Experimental results

As measured, Ca10(PO4)6(OH)1.9F0.1 (P63/m, apatite) is found to have a unit cell of a = 9.404 Å.
Ba(Cd0.5Re0.5)O3 (Fm-3m, (NH4)3FeF6 type) was studied experimentally, and its unit cell equals a = 8.322 Å.